compound	band gap (experimental) [eV]
GaN (direct, 300 K)	3.36
CoSbS (undoped, from high-temperature resistivity, Arrhenius fit of resistivity)	0.69
Hg7InS6Cl5 (triclinic)	2.54
FeAs2	0.2
GaP (indirect, donor level plus photoluminescence, 4.2 K)	2.35
La2Te3	1.4
EuS (4f level to conduction band, approximate)	1.6
Sm2Ti2S2O5	2.13
ZnS (P63mc, wurtzite)	3.77
GaP (cubic, indirect (X), fit extrapolated to 0 K, 0 K)	2.34
Ga0.28In0.72As0.60P0.40	1.0
InAs (direct, at the zone centre)	0.35